Values from experiment

formula	diffusion prefactor D0 (experimental) [cm²/s]
Si (diamond, diffusivity of the doubly negative vacancy itself, not self-diffusion, for vacancy, 70.5 to 87.2 K)	0.004
Nb0.05Ti0.95 (polycrystal, for U, 1173 to 1673 K)	0.022
Nb0.30Ti0.70 (polycrystal, for U, 1173 to 1673 K)	0.42
SiO2 (amorphous, vitreous silica, neon-20, for Ne, 713 to 1258 K)	0.000221
Ca5(PO4)3F (apatite, for He)	31.6
Fe (fcc, for C)	0.07
Fe3O4 (for Fe)	5.2
KAlSi3O8 (orthoclase, Or94 composition, for Rb, 973 to 1073 K)	38
Mo (second of two exponential terms, for Mo, 1360 to 2773 K)	140
Al0.9727Cu0.0069Zn0.0204 (polycrystal, for Zn, 714 to 854 K)	0.2
Pd (for H, 322 to 449 K)	0.0029
InSb (F-43m, zinc blende, for Zn, 673 to 785 K)	1.4e-07
U (γ, chemical diffusion, for Fe, 1063 to 1273 K)	1.3
Ti (β, first term (A1) of two-exponential fit, for U, 1173 to 1773 K)	0.02
Al (interdiffusion, up to solubility limit, for Li, 690 to 870 K)	4.5
InP (for Au)	0.00014
Fe (γ, for C, 1073 to 1273 K)	0.162
Cu0.612Ni0.282Zn0.106 (polycrystal, for Zn, 1128 to 1313 K)	1.44
Ta (bcc, above -20 C, small D concentration, for D)	0.00046
Be (polycrystal, for Ce, 1223 to 1513 K)	310
Fe0.8155Cr0.1845 (for Cr, 1173 to 1673 K)	0.46
Ag0.56Au0.44 (for Au)	0.26
Ag (for Ge, 943 to 1123 K)	0.084
Fe (γ, for Nb, 1210 to 1604 K)	0.83
Ni (polycrystal, for Ni, 1369 to 1668 K)	1.9
Ti (polycrystal, β, higher-energy term of two, for Ti, 1173 to 1813 K)	1.09
Zr (α, chemical diffusion, average over directions, for O, 673 to 873 K)	9.4
V (bcc, dilute solution, for O)	0.01
Fe (Im-3m, polycrystal, α, for K, 773 to 1073 K)	0.036
Te (for Sb, in the basal plane, 551 to 647 K)	1.34
Ti (polycrystal, beta, high-energy term of two-exponential fit, for Cr, 1223 to 1873 K)	4.9
Si (for As)	9.17